Measured properties

Y (hexagonal, 200 K) | measured | elastic constant C13 18 GPa
PbMg0.2367Nb0.4733Ti0.29O3 ([001] poled, constant field) | measured | elastic constant C13 104 GPa
(Pb0.94Sr0.06)(Ti0.47Zr0.53)O3 (ceramic, poled ceramic, constant field) | measured | elastic constant C13 74.3 GPa
Na0.44Ca0.56Al1.56Si2.44O8 (plagioclase, twinned natural crystal, treated as monoclinic) | measured | elastic constant C13 44.1 GPa
Nd (P63/mmc, α, double close-packed hexagonal, 300 K) | measured | elastic constant C13 16.56 GPa
UPt3 (P63/mmc, hexagonal, 300 K) | measured | elastic constant C13 173.2 GPa
Pr (hexagonal, 298 K) | measured | elastic constant C13 14.3 GPa
TeO2 (paratellurite) | measured | elastic constant C13 22 GPa
Re (hexagonal, 293 K) | measured | elastic constant C13 195.9 GPa
Al2O3 (trigonal (-3m)) | measured | elastic constant C13 111 GPa
SiO2 (alpha quartz) | measured | elastic constant C13 11.91 GPa
KH2AsO4 (I-42d, tetragonal, 293 K) | measured | elastic constant C13 13.58 GPa